- LiNbO3 (hexagonal): unit cell (experimental) a = 5.15 Å, c = 13.86 Å
- In2Te3 (F-43m, α): unit cell (experimental) a = 6.163 Å
- Pb0.99La0.01(Zr0.91Ti0.09)O3 (R3c, ceramic, rhombohedral ferroelectric R3c, 250 K): unit cell (experimental) a = 5.839 Å, c = 14.414 Å
- CsBF4: unit cell (experimental) a = 9.658 Å, b = 5.895 Å, c = 7.636 Å